Experiments find that HgTe (heavy holes) has a hole mass of 0.32 m_e. Experiments find that InSb (2.2e+19 carriers per cm³, optical effective mass, p-type) has a hole mass of 0.2 m_e.